Pb (at 405 nm) | experimental | extinction coefficient 3.76
Al (at 365 nm) | experimental | extinction coefficient 4.43
InP (at 632.8 nm, 298 K) | experimental | extinction coefficient 0.3
Cr (at 589 nm) | experimental | extinction coefficient 4.5
Au (film, at 560 nm, approximate) | experimental | extinction coefficient 2.88
SiO2 (amorphous, at 1e+06 nm, at 300 GHz, partly sample-dependent) | experimental | extinction coefficient 0.001
Al (at 10600 nm) | experimental | extinction coefficient 93
HfO2 (P21/c, film, at 630 nm, monoclinic, sputtered 120 min, 410 nm thick, includes grain scattering) | experimental | extinction coefficient 0.007